Experimental results

According to lab measurements, Ca(UO2)3(CO3)4(H2O)3 (fontanite) has a unit cell of a = 15.34 Å, b = 17.05 Å, c = 6.93 Å.
In the laboratory, La1.85Sr0.15CuO4 (K2NiF4 type, tetragonal) shows a unit cell of a = 3.78 Å, c = 13.23 Å.